Values from experiment

compound, source, magnetic order
BaVSe3, experimental, ferromagnetic
"La1.2Sr0.6Ca1.2Mn2O7 (I4/mmm, ceramic, Sr3Ti2O7 type)", experimental, ferromagnetic
"TbSb (zero field, moments along [111])", experimental, antiferromagnetic
Cr3As2, experimental, ferrimagnetic
Mn3CoN (perovskite), experimental, antiferromagnetic
"Mn3N2 (film, film on MgO(001))", experimental, antiferromagnetic
Fe0.32Ni0.68, experimental, ferromagnetic
La0.85Sr0.15MnO3 (perovskite), experimental, ferromagnetic
PbFe12O19, experimental, ferrimagnetic
"MnAu2 (tetragonal, helical spiral, moments in basal plane)", experimental, antiferromagnetic
"FeSn2 (C16, non-collinear at low temperature, collinear above 93 K)", experimental, antiferromagnetic
Fe0.491Rh0.509, experimental, antiferromagnetic
SrPr2Fe2O7, experimental, antiferromagnetic
FeF3 (canted spins), experimental, antiferromagnetic
"TbCu2In (Fm-3m, L2_1 Heusler)", experimental, antiferromagnetic
"SmBa2Cu3O6.9 (rare-earth sublattice, superconducting, oxygen content approximate)", experimental, antiferromagnetic
"Fe1.27Ti0.73O3 (R-3, cation-ordered)", experimental, ferrimagnetic
"Sm2CuO4 (T' structure, order of Cu moments)", experimental, antiferromagnetic